Values from experiment

Experiment gives ZnV2O4 (spinel) a Curie-Weiss temperature of -850 K.